La2Cu2Mg (P4/mbm, Mo2FeB2 type) | experimental | unit cell a = 7.921 Å